Reported measurements

When Cu2O (298.15 K) is measured, the standard entropy is 92.55 J/(mol K).
Researchers measured Y (298 K) and found that its standard entropy is 44.43 J/(mol K).
Researchers measured Ba (298 K) and found that its standard entropy is 63.2 J/(mol K).
Researchers measured PbBr2 (298 K) and found that its standard entropy is 161.5 J/(mol K).
When MgGeO3 (298 K) is measured, the standard entropy is 70.5 J/(mol K).
Researchers measured C (P63/mmc, graphite, 298 K) and found that its standard entropy is 5.8 J/(mol K).
When AuCl3 (298 K) is measured, the standard entropy is 147.3 J/(mol K).
When AgBr (Fm-3m, rock-salt, 298 K) is measured, the standard entropy is 107.1 J/(mol K).
Researchers measured Ca4Al2Cl2(OH)12(H2O)4 (AFm, 298 K) and found that its standard entropy is 731 J/(mol K).
Researchers measured As (α, grey, 298 K) and found that its standard entropy is 35.69 J/(mol K).
Researchers measured Pb (Fm-3m, A1 (fcc), 298 K) and found that its standard entropy is 64.91 J/(mol K).
When Cr5B3 (tetragonal, 298 K) is measured, the standard entropy is 137.7 J/(mol K).
When Pr(OH)3 (298 K) is measured, the standard entropy is 131.7 J/(mol K).
Researchers measured Eu2O3 (298 K) and found that its standard entropy is 146 J/(mol K).
Researchers measured Fe3O4 (298 K) and found that its standard entropy is 151.6 J/(mol K).
When UO2F2 (298 K) is measured, the standard entropy is 135.6 J/(mol K).
Researchers measured PbO (yellow, 298.15 K) and found that its standard entropy is 69.45 J/(mol K).
When Fe2SiO4 (298 K) is measured, the standard entropy is 148.32 J/(mol K).
Researchers measured WO3 (298 K) and found that its standard entropy is 75.898 J/(mol K).
When BeCl2 (β, 298 K) is measured, the standard entropy is 75.8 J/(mol K).
Researchers measured NaAl3Si3O10(OH)2 (paragonite, Al/Si disordered, 298.15 K) and found that its standard entropy is 295.8 J/(mol K).
When Sm2O3 (cubic C-type, 298.15 K) is measured, the standard entropy is 144.8 J/(mol K).
When MgAl2O4 (cubic, 298 K) is measured, the standard entropy is 88.7 J/(mol K).
Researchers measured Sn (298 K) and found that its standard entropy is 51.4 J/(mol K).